Experimental results

## CrTiF5
Experimental results
magnetic order: ferrimagnetic

## La0.5Ca0.5MnO3 (powder, orthorhombically distorted perovskite, charge-ordered insulator)
Experimental results
magnetic order: antiferromagnetic

## EuFe2As2 (Eu sublattice; Fe spin density wave)
Experimental results
magnetic order: antiferromagnetic

## TmMn6Al6 (I4/mmm, ThMn12 type, rare-earth moments)
Experimental results
magnetic order: antiferromagnetic

## EuTiO3 (perovskite)
Experimental results
magnetic order: antiferromagnetic

## Pr (hcp)
Experimental results
magnetic order: antiferromagnetic

## YCu3Fe4O12 (Pn-3, A-site-ordered quadruple perovskite)
Experimental results
magnetic order: ferrimagnetic

## Ce2PdGa12 (P4/nbm)
Experimental results
magnetic order: antiferromagnetic

## MgCr2O4 (Fd-3m)
Experimental results
magnetic order: antiferromagnetic

## NaCoF3 (perovskite, G-type, canted, weak ferromagnetism)
Experimental results
magnetic order: antiferromagnetic

## HoB2 (P6/mmm, AlB2 type)
Experimental results
magnetic order: ferromagnetic

## Pr0.65Ca0.28Sr0.07MnO3 (zero magnetic field, charge ordered insulating)
Experimental results
magnetic order: antiferromagnetic